Reported measurements

KH2PO4 (at 1060 nm, in the basal plane, 293 K) by measurement -> refractive index 1.49